The energy gap of YMn2O5 (1.21 eV) is narrower than that of Y3Sc2Al3O12 (6.0 eV).